Measured properties

MgO (293 to 573 K) by measurement -> linear thermal expansion coefficient 13 10⁻⁶/K
Ca0.9Sr0.1F2 (Fm-3m, powder, fluorite, 303 K) by measurement -> linear thermal expansion coefficient 17 10⁻⁶/K